Experimental results

composition, source, refractive index
"FeCr2O4 (at 589 nm, chromite)", measured, 2.12
"Cu2O (Pn-3m, cuprite, red light, 298 K)", measured, 2.849
"Fe(SO4)(OH)(H2O)2 (at 589 nm, butlerite, artificial, middle principal value)", measured, 1.678
TlBr0.457I0.543 (at 1529 nm), measured, 2.4066
Si (in the infrared), measured, 3.5
"KAlSi3O8 (at 589 nm, low microcline, fully Al/Si ordered, middle principal value)", measured, 1.522
NaCl (at 248 nm), measured, 1.65
"MgCl2 (R-3m, at 589 nm, chloromagnesite, along c)", measured, 1.59